Experiments find that Ag3TlF6 (cryolite type) has a monoclinic angle β of 91 °. Experiment gives F2 (α) a monoclinic angle β of 102 °. Experiments find that CuPbTeO5 (monoclinic) has a monoclinic angle β of 108 °. Experiments find that Er4PbSi5O17 (monoclinic) has a monoclinic angle β of 107 °. Experiments find that MnY4S7 (monoclinic, Y5S7 type) has a monoclinic angle β of 105 °. Experiments find that Zn3(V0.5P1.5)O8 has a monoclinic angle β of 107 °. Experiment gives CoRb4(P3O9)2(H2O)6 a monoclinic angle β of 127 °. Experiments find that Na1.902Hf1.098Se3 (Na2ZrS3 type, nominally Na2HfSe3, Na/Hf disorder on 2a site) has a monoclinic angle β of 109 °.